Values from experiment

Nb4AlC3 | experimental | Young's modulus 306 GPa